Laboratory data

composition	bulk modulus (experimental) [GPa]
ZnCO3	124
Th (298 K)	57.7
Cu0.7Zn0.3 (polycrystal, brass, nominal 30% Zn, 293 K)	112
Fe	175
PbS (adiabatic, 298 K)	62
CuGaS2	96
Ni (polycrystal, soft nickel, 298 K)	177
N2 (Pa-3, α, adiabatic, 35 K)	1.84
LiF (powder, from equation-of-state fit)	66.5
HgTe (4-coordinate)	42.3
FeCr2O4 (Fd-3m, chromite, spinel, adiabatic, 298 K)	203.3
Fe3O4 (Fd-3m, magnetite, isothermal, K' = 4)	186
LiI	19.2
W (298 K)	323
CaO (Fm-3m, rock salt, isothermal, converted from adiabatic, 298 K)	111.86
Mg2SiO4 (wadsleyite, isothermal)	165
Fe (Im-3m, bcc)	180
Th (from single-crystal elastic constants, 340 K)	57.7
K (isothermal, 160 K)	3.42
Tl2Ba2Ca2Cu3O10	137
Al2SiO5 (andalusite, 300 K)	162
MnO (Fm-3m, room temperature or extrapolated to static limit)	147
RbI	10.5
Mg2SiO4 (Fd-3m, ringwoodite, isothermal)	184